Se (amorphous, 293.7 K) | measured | heat capacity 25.4 J/(mol K)